Laboratory data

composition	heat of adsorption (experimental) [eV]
Re (polycrystal, per positive ion, desorbed as ion, low coverage, for Cs+)	2.01
Ni ((111) face, relative to atomic O gas, for O)	4.84
Fe (α, bcc, per H atom, relative to free H atom, for H)	2.68
Ag (for Cd)	1.6